Measured properties

InSb (concentration dependence not taken into account, Q 1.10 eV, for Cd) by measurement -> diffusion prefactor D0 1e-05 cm²/s
Pr (for Pr, 1100 to 1200 K) by measurement -> diffusion prefactor D0 0.087 cm²/s